Ti (purity at least 99.9%, 1800 K) was studied experimentally, and its thermal conductivity equals 0.27 W/(cm K). As measured, Cr (highly purified specimen, 300 K) is found to have a thermal conductivity of 0.94 W/(cm K). As measured, Ag (at least 99.9% pure, 6 K) is found to have a thermal conductivity of 187 W/(cm K). As measured, Au0.979Co0.021 (total, commercial thermocouple alloy, 2.1 at% Co, 100 K) is found to have a thermal conductivity of 0.23 W/(cm K). C (Fd-3m, diamond, type IIb, unirradiated, 320 K) was studied experimentally, and its thermal conductivity equals 20 W/(cm K). Co(NH4)2(SO4)2(H2O)6 (maximum of conductivity versus temperature, 10 K) was studied experimentally, and its thermal conductivity equals 3 W/(cm K). ZrO2 was studied experimentally, and its thermal conductivity equals 0.041 W/(cm K). Fe (bcc, 99.998% pure, annealed, 1000 K) was studied experimentally, and its thermal conductivity equals 0.33 W/(cm K).